When MnCl2 (R-3m, 298 K) is measured, the heat capacity is 73 J/(mol K). Researchers measured Rh (Fm-3m, fcc, 293 K) and found that its heat capacity is 25.5 J/(mol K). Researchers measured Sm and found that its heat capacity is 30 J/(mol K). When Mg (P63/mmc, hcp, 99.9% pure, 293 K) is measured, the heat capacity is 24.91 J/(mol K). Researchers measured P4O10 (298 K) and found that its heat capacity is 211.85 J/(mol K). When Al (mean over 0-100 C, 273 to 373 K) is measured, the heat capacity is 24.3 J/(mol K). Researchers measured SiC (F-43m, β, CVD material, approximate value) and found that its heat capacity is 28 J/(mol K). Researchers measured Fe (bcc, 298 K) and found that its heat capacity is 25.2 J/(mol K). When Cu (electrolytic tough pitch copper, 298 K) is measured, the heat capacity is 24.5 J/(mol K). Researchers measured In2O3 (323 K) and found that its heat capacity is 94 J/(mol K). Researchers measured Ag2S (rhombic, 298 K) and found that its heat capacity is 75 J/(mol K). When W2B (I4/mcm, CuAl2 type) is measured, the heat capacity is 63.6 J/(mol K). When Pb (mean over range, 293 to 373 K) is measured, the heat capacity is 26.4 J/(mol K). Researchers measured B (298 K) and found that its heat capacity is 12 J/(mol K). Researchers measured Nb (298.15 K) and found that its heat capacity is 24.89 J/(mol K). Researchers measured KClO3 (298 K) and found that its heat capacity is 100 J/(mol K).